Values from experiment

composition	bond length (experimental) [Å]
ErPd3S4 (Pm-3n, powder, NaPt3O4 type, for Pd-S)	2.3419
KBr (Fm-3m, NaCl type, for K-Br)	3.295